{"formula": "Ni (commercial purity, >99%, 296 K)", "source": "measured", "Young's modulus [GPa]": 207}